Experimental results

Experiments find that Ca2Al2.2Fe0.8Si3O12(OH) (epidote, relative to Fe; octahedral Fe3+, area fraction 0.92, for Fe, 298 K) has an isomer shift of 0.36 mm/s.
Experiment gives CaZrNbFeO7 (polycrystal, zirconolite, relative to metallic iron at 298 K, octahedral Fe site, for Fe, 298 K) an isomer shift of 0.35 mm/s.